Reported measurements

Experiments find that Cu0.798Sn0.202 (β, for Sn, 813 to 1008 K) has a diffusion prefactor D0 of 0.035 cm²/s.

Experiments find that Ti1.2Mn1.8H3 (for H) has a diffusion prefactor D0 of 0.00059 cm²/s.